Experimental results

formula	thermal conductivity (experimental) [W/(m K)]
Fe (commercially pure metal, 293 K)	78
SiO2 (amorphous, fused silica, 293 K)	1.1
SiO2 (quartz, in the basal plane, 195 K)	10
Bi0.5Sb1.5Te3 (p-type, 300 K)	1.3
S (rhombic, 73 K)	0.66
Sn (body-centered tetragonal, 293 K)	67
Al2O3 (ceramic, dense, 1273 K)	6.3
KCl (sylvite, 273 K)	7
Al0.9645Mg0.0355 (at solidus, along solidification direction, 879 K)	183
SiC (ceramic, α and β mixture, sintered and post-HIP, Al sintering aid)	110
Pu (δ)	9.2
Be (300 K)	200
Ni	88
PbTe (n-type, doped with 0.03 mol% PbI2, 773 K)	1.4
AlN (ceramic, 373 K)	140
Al (polycrystal, 99.0% purity, annealed, 298 K)	222
Zr (473 K)	24
Rh (Fm-3m, fcc, 273 to 373 K)	151
Al2Si2O5(OH)4 (kaolinite, at Earth-surface temperature)	2.6
Fe (Im-3m, bcc, 298 K)	75
Cu (electrolytic, 1073 K)	368
SiO2 (amorphous, vitreous silica, approximate value, 273 K)	1.3
TiO2 (ceramic, commercial substrate)	5
Mg2SiO4 (Pnma, ceramic, forsterite, 773 K)	3.2